formula & method & static permittivity \\
\hline
Ca0.61Nd0.26TiO3 (ceramic, at 3 GHz) & experiment & 108 \\
Al2O3 (ceramic, 99.6% pure, microwave substrate) & experiment & 9.9 \\
Pb(Zr0.54Ti0.46)O3 (ceramic, perovskite, poled ceramic, along poling axis, constant stress, along c, 298 K) & experiment & 450 \\
Nb2O5 (film, reactively sputtered) & experiment & 38 \\
TiO2 (P42/mnm, rutile, along a) & experiment & 86 \\
BaMg0.3183Ta0.67O3 (complex perovskite, at microwave frequency) & experiment & 25.1 \\
SiO2 (quartz, at 1 MHz, 298 K) & experiment & 4.44 \\
Ba3ZnTa2O9 (ceramic, with 0.1 mol% CaTiO3 added, sintered at 1550 C, microwave frequency, approximate) & experiment & 28 \\
(Pb(Zn0.3333Nb0.6667)O3)0.92(PbTiO3)0.08 (free (constant stress), poled along pseudocubic [001], along c) & experiment & 7700 \\
Ba4Sm9.33Ti18O54 (ceramic, at 4 GHz) & experiment & 80.8 \\
ZnTe (F-43m, zincblende, low frequency) & experiment & 9.86 \\
Ni7Ta14Ti9O60 (ceramic, microwave frequency) & experiment & 41.8 \\
KNbO3 (orthorhombic, single-domain, at 100 kHz, along a, 298 K) & experiment & 140 \\
GaP (300 K) & experiment & 11.1 \\
Sm0.5Li0.3Na0.2TiO3 (ceramic, at microwave frequency) & experiment & 75 \\
Al2O3 (sapphire, microwave substrate, along c) & experiment & 11.6 \\